Values from experiment

- CaMgSiO4 (monticellite, 298 K): density (experimental) 3.046 g/cm³
- NaAlSi3O8 (albite, artificial, 298 K): density (experimental) 2.597 g/cm³
- NiSO4(H2O)6: density (experimental) 2 g/cm³
- C (diamond, type IIa): density (experimental) 3.51 g/cm³
- Cs2Nb6TiO18 (P-3m1, powder): density (experimental) 4.78 g/cm³
- Mg(UO2)2Si2O7(H2O)6 (C2/m, sklodowskite, calculated from unit cell): density (experimental) 3.638 g/cm³
- MgTe (P63mc, wurtzite): density (experimental) 3.85 g/cm³
- K2SnF6(H2O) (α (monoclinic), specific gravity): density (experimental) 3.053 g/cm³
- ReSi1.75 (300 K): density (experimental) 10.44 g/cm³
- ZnAl2Te4 (I-4, defect chalcopyrite, structure assignment uncertain): density (experimental) 4.95 g/cm³
- ZnO (P63mc, wurtzite): density (experimental) 5.642 g/cm³
- BaCO3 (orthorhombic): density (experimental) 4.308 g/cm³
- CaSn(BO3)2 (nordenskiöldine, specific gravity of natural mineral): density (experimental) 4.2 g/cm³
- NpH3 (P-3c1, trigonal): density (experimental) 9.64 g/cm³
- Sn (α (gray), 293 K): density (experimental) 5.75 g/cm³
- PbO2 (298 K): density (experimental) 9.38 g/cm³